Measured properties

As measured, Rb4GeP4Se12 (orthorhombic, calculated from X-ray cell) is found to have a density of 3.9 g/cm³.
As measured, PCl6I (P-421m, tetragonal, X-ray density from lattice constants) is found to have a density of 2.5 g/cm³.
As measured, CuSO4(H2O)5 (chalcanthite, printed as specific gravity) is found to have a density of 2.3 g/cm³.
Ce3Ni0.5SnS7 (hexagonal, calculated from lattice parameters) was studied experimentally, and its density equals 4.9 g/cm³.
As measured, BaSiF6 (288 K) is found to have a density of 4.3 g/cm³.
Fe3(PO4)2(OH)3(H2O)5 (ferristrunzite, calculated from X-ray cell) was studied experimentally, and its density equals 2.5 g/cm³.
As measured, SiO2 (amorphous, uncompacted vitreous silica) is found to have a density of 2.2 g/cm³.
CrS (powder) was studied experimentally, and its density equals 4 g/cm³.
NaB15 (Imma) was studied experimentally, and its density equals 2.4 g/cm³.
Fe (printed as specific gravity) was studied experimentally, and its density equals 7.9 g/cm³.
NaMnMgSnBe2(OH)(SiO4)3 (Imma, sverigeite, calculated from X-ray cell) was studied experimentally, and its density equals 3.6 g/cm³.
Co (hcp) was studied experimentally, and its density equals 8.7 g/cm³.
As measured, NiO (bunsenite, 298 K) is found to have a density of 6.8 g/cm³.
As measured, BN (h-BN, 298 K) is found to have a density of 2.3 g/cm³.
As measured, Cu6.861In2.691Sb (orthorhombic, X-ray density) is found to have a density of 8.7 g/cm³.
MnSiF6(H2O)6 (hexagonal) was studied experimentally, and its density equals 1.9 g/cm³.